Laboratory data

In the laboratory, Ne (solid) shows a cohesive energy of 0.46 kcal/mol.
According to lab measurements, Pb (sublimation to monatomic vapour, 298 K) has a cohesive energy of 47.5 kcal/mol.
According to lab measurements, Th (enthalpy of formation of gaseous atoms at 298 K, 298 K) has a cohesive energy of 137.5 kcal/mol.
According to lab measurements, RbF (Fm-3m, rock-salt) has a cohesive energy of 169.8 kcal/mol.
In the laboratory, Fe (δ, heat of sublimation at melting point) shows a cohesive energy of 93.6 kcal/mol.
According to lab measurements, Ta (heat of sublimation to atoms at 25 C, 298 K) has a cohesive energy of 186.8 kcal/mol.
According to lab measurements, Os (P63/mmc, hcp, heat of sublimation) has a cohesive energy of 187 kcal/mol.
According to lab measurements, C (graphite, standard enthalpy of atomization at 298 K, 298 K) has a cohesive energy of 171.7 kcal/mol.
According to lab measurements, Cd (heat of formation of gaseous atoms) has a cohesive energy of 27 kcal/mol.
In the laboratory, Sc (heat of vaporization at 0 K, 0 K) shows a cohesive energy of 89.9 kcal/mol.
In the laboratory, InP (298 K) shows a cohesive energy of 155.7 kcal/mol.
In the laboratory, Ni (standard enthalpy of atomization at 298 K, 298 K) shows a cohesive energy of 101.61 kcal/mol.
According to lab measurements, InN (atomization energy per formula unit) has a cohesive energy of 163.2 kcal/mol.
In the laboratory, Rh (Fm-3m, A1, heat of sublimation at 298 K, 298 K) shows a cohesive energy of 132.2 kcal/mol.
In the laboratory, U (enthalpy of atomization at 298 K, 298 K) shows a cohesive energy of 126 kcal/mol.
In the laboratory, Sm (sublimation enthalpy at 0 K, 0 K) shows a cohesive energy of 50 kcal/mol.
In the laboratory, C (graphite, sublimation energy to atomic vapour) shows a cohesive energy of 171.7 kcal/mol.
In the laboratory, Ir (sublimation enthalpy at 25 C, 298 K) shows a cohesive energy of 160 kcal/mol.
According to lab measurements, Th has a cohesive energy of 136.7 kcal/mol.
In the laboratory, Ti (enthalpy of atomisation at 298 K, 298 K) shows a cohesive energy of 112.3 kcal/mol.
In the laboratory, Ca (heat of atomization at 298 K, 298 K) shows a cohesive energy of 42.2 kcal/mol.
In the laboratory, K (Im-3m, bcc, heat of sublimation) shows a cohesive energy of 21.48 kcal/mol.
According to lab measurements, Ca (heat of atomization at 300 K, 300 K) has a cohesive energy of 42 kcal/mol.
In the laboratory, Mn (I-43m, α, A12, heat of sublimation at 298 K, 298 K) shows a cohesive energy of 67.7 kcal/mol.
According to lab measurements, Re (heat of vaporization to atoms) has a cohesive energy of 189 kcal/mol.
According to lab measurements, CuI (298 K) has a cohesive energy of 124.6 kcal/mol.
According to lab measurements, Tl (sublimation enthalpy at 25 C, 298 K) has a cohesive energy of 43.2 kcal/mol.
According to lab measurements, K (sublimation energy to atomic vapour) has a cohesive energy of 20.9 kcal/mol.
According to lab measurements, GaSb (ZnS type, atomization enthalpy at 298 K, 298 K) has a cohesive energy of 134 kcal/mol.
According to lab measurements, Zn (standard enthalpy of formation of gaseous atoms) has a cohesive energy of 31 kcal/mol.
According to lab measurements, Ba (heat of atomization at 25 C, 298 K) has a cohesive energy of 42.5 kcal/mol.
According to lab measurements, SiO2 (quartz) has a cohesive energy of 434 kcal/mol.